Values from experiment

According to lab measurements, BaTiO3 (ceramic, poled industrially pure ceramic, free, perpendicular to poling axis, in the basal plane) has a static permittivity of 1440.